Values from experiment

composition	unit cell (experimental)
(NH4)3ScF6 (α, cubic)	a = 9.26 Å
Pb3Mn7O15 (orthorhombic)	a = 17.28 Å, b = 9.98 Å, c = 13.55 Å